Measured properties

InAs (with AlSb, AlSb's edge is higher, 298 K) | experimental | size of the conduction band offset 1.4 eV
InN (with Ga2O3) | experimental | size of the conduction band offset 3.4 eV
Al0.25Ga0.75As (with In0.2Ga0.8As, Al0.25Ga0.75As's edge is higher) | experimental | size of the conduction band offset 0.36 eV
CdTe (average value, with HgTe) | experimental | size of the conduction band offset 1.2 eV
CdSe (amorphous Ge on cleaved CdSe, staggered gaps, with Ge) | experimental | size of the conduction band offset 0.23 eV
In0.52Al0.48As (lattice matched to InP, with In0.53Ga0.47As, In0.52Al0.48As's edge is higher) | experimental | size of the conduction band offset 0.48 eV
GaN (film, with SiO2) | experimental | size of the conduction band offset 3.6 eV
SiO2 (amorphous, film, approximate electron tunnelling barrier height, with Si, SiO2's edge is higher) | experimental | size of the conduction band offset 3.2 eV
Ge (p-Ge on n- or p-GaAs, with GaAs) | experimental | size of the conduction band offset 0.15 eV
Si (amorphous, film, hydrogenated intrinsic a-Si:H on n-type crystalline Si, with Si) | experimental | size of the conduction band offset 0.14 eV
GaAs (approximate value, with Al0.3Ga0.7As, Al0.3Ga0.7As's edge is higher) | experimental | size of the conduction band offset 0.25 eV
GaN (with HfO2) | experimental | size of the conduction band offset 0.5 eV
HfO2 (film, approximate, with Si, HfO2's edge is higher) | experimental | size of the conduction band offset 1.2 eV
Ga2O3 (C2/m, (010) face, β, SiO2 by plasma CVD, with SiO2, SiO2's edge is higher) | experimental | size of the conduction band offset 3.1 eV
AlN ((0001) face, with GaN) | experimental | size of the conduction band offset 2.4 eV
In0.84Ga0.16As (n-P heterojunction, type-II misaligned lineup, with GaSb0.9As0.1, GaSb0.9As0.1's edge is higher) | experimental | size of the conduction band offset 0.74 eV
HfO2 (film, with Si, HfO2's edge is higher) | experimental | size of the conduction band offset 2 eV
GaN (approximate, O2 pre-treated GaN, annealed at 400 C, from thermionic barrier at 1 V, with Al2O3, Al2O3's edge is higher) | experimental | size of the conduction band offset 1.6 eV
Ta2O5 (derived from measured valence band offset, with Si, Ta2O5's edge is higher) | experimental | size of the conduction band offset 0.3 eV
Y2O3 (film, with Si) | experimental | size of the conduction band offset 3.3 eV
(Al0.2Ga0.8)2O3 (film, ALD Al2O3 on PLD film, type I, with Al2O3, Al2O3's edge is higher) | experimental | size of the conduction band offset 1.6 eV
Si (with LaAlO3, LaAlO3's edge is higher) | experimental | size of the conduction band offset 2.4 eV
Ga2O3 (amorphous In2O3 by ALD, with In2O3) | experimental | size of the conduction band offset 0.39 eV
Al0.3Ga0.7As (with GaAs, Al0.3Ga0.7As's edge is higher) | experimental | size of the conduction band offset 0.25 eV
SiO2 (PEALD SiO2, with GaN, SiO2's edge is higher) | experimental | size of the conduction band offset 2.3 eV
AlSb (with GaSb, AlSb's edge is higher, 300 K) | experimental | size of the conduction band offset 0.49 eV
AlSb (quantum well depth, with InAs, AlSb's edge is higher) | experimental | size of the conduction band offset 1.4 eV
Ga2O3 (film, MBE film, with GaAs, Ga2O3's edge is higher) | experimental | size of the conduction band offset 0.8 eV
CdS (approximate, in CIGS solar cell stack, with ZnO, CdS's edge is higher) | experimental | size of the conduction band offset 0.2 eV